Measured properties

In the laboratory, YBa2Cu4O8 (approximate maximum value) shows a superconducting temperature of 80 K.
In the laboratory, Nb0.236Ti0.756Ta0.008 shows a superconducting temperature of 7.4 K.
In the laboratory, Nb3Ge (zero field) shows a superconducting temperature of 23.2 K.
In the laboratory, C0.7N0.3Sr2CuO5.35 (powder, M-1201 type, tetragonal, onset, nominal starting composition, high-pressure synthesis) shows a superconducting temperature of 35 K.
According to lab measurements, IrTe3 (Pa-3, C2) has a superconducting temperature of 1.18 K.
In the laboratory, ZrN (Fm-3m, B1) shows a superconducting temperature of 8.9 K.
According to lab measurements, K3C60 (fcc) has a superconducting temperature of 19.28 K.
According to lab measurements, Pb2SrLaCu2O6 (nominal oxygen content) has a superconducting temperature of 33 K.
According to lab measurements, Mo6S8 (hR15 (Mo6PbS8)) has a superconducting temperature of 1.85 K.
According to lab measurements, ZrN (Fm-3m, NaCl type) has a superconducting temperature of 9.5 K.
According to lab measurements, Bi2Sr2CaCu2O8 (film, phase identified by x-ray diffraction; film nominally Bi:Sr:Ca:Cu 1:1:1:1) has a superconducting temperature of 80 K.
According to lab measurements, Tl2Ba2CaCu2O8 (tetragonal, maximum reported Tc) has a superconducting temperature of 110 K.
According to lab measurements, (Ni0.33Zr0.67)0.95Co0.05 (amorphous) has a superconducting temperature of 2.4 K.
According to lab measurements, Nb0.9836N0.0164 (1.64 at.% interstitial N, quenched from 1200 C) has a superconducting temperature of 9.24 K.
According to lab measurements, MoN (hexagonal, made by high-pressure synthesis) has a superconducting temperature of 14.8 K.
In the laboratory, B4Rh4Tm (B4CeCo4 type) shows a superconducting temperature of 9.8 K.
According to lab measurements, La80Au20 (amorphous, liquid-quenched) has a superconducting temperature of 3.5 K.
In the laboratory, Hg (solid, mean isotopic mass 199.5) shows a superconducting temperature of 4.185 K.
According to lab measurements, UCo has a superconducting temperature of 1.7 K.
According to lab measurements, IrSiTh (tI12 (LaPtSi)) has a superconducting temperature of 6.5 K.
In the laboratory, Bi2Sr2Ca3Cu4O12 (film, Bi-2234, zero resistance) shows a superconducting temperature of 75 K.
According to lab measurements, Cr3Ir (Pm-3n, A15) has a superconducting temperature of 0.45 K.
In the laboratory, TaN (Fm-3m, NaCl type) shows a superconducting temperature of 6.5 K.
According to lab measurements, SmFeAsO0.8F0.2 (P4/nmm, powder, ZrCuAsSi type) has a superconducting temperature of 49 K.
According to lab measurements, W3Ru2 has a superconducting temperature of 4.67 K.
According to lab measurements, IrLaSi2 (oC16 (CeNiSi2)) has a superconducting temperature of 2.03 K.
According to lab measurements, Bi1.8Pb0.4Sr1.72Ca2Cu3O10 (Bi-2223, oxygen excess of unstated delta) has a superconducting temperature of 111 K.
In the laboratory, Eu0.5La0.5FBiSSe (P4/nmm, polycrystal, approximate, quoted for Se content x from 0.6 to 1) shows a superconducting temperature of 4 K.
According to lab measurements, V3Al has a superconducting temperature of 11.65 K.
According to lab measurements, Sr2YRu0.8Cu0.2O6 (ceramic, orthorhombic double perovskite, zero resistance, broad transition) has a superconducting temperature of 22 K.
In the laboratory, Mo (film, ion-beam sputtered with Xe) shows a superconducting temperature of 7.2 K.
In the laboratory, YbRh2Si2 (onset, in earth magnetic field) shows a superconducting temperature of 0.0019 K.